Values from experiment

| formula | bond length [Å], lab-measured |
|---|---|
| CaPO3F(H2O)2 (for P-F) | 1.6 |
| CsPO2F2 (mean of 6 O, for Cs-O) | 3.2 |
| Nb3Pt (Pm-3n, A15, for Nb-Nb) | 2.6 |
| CoTiO3 (shorter of two Co-O distances, for Co-O) | 2.1 |